Laboratory data

Pd0.65Ag0.28Au0.05Ru0.02 (before hydrogen cycling) | experimental | Vickers hardness 90 kgf/mm²
KCl (Fm-3m, NaCl structure, 293 K) | experimental | Vickers hardness 10 kgf/mm²
Re (annealed) | experimental | Vickers hardness 280 kgf/mm²
As (natural mineral, 100 g load) | experimental | Vickers hardness 63 kgf/mm²